Table 8. Forbidden gap of some solids
Material	Eg (eV)
Ag2Te	0.06
Pt5Th	0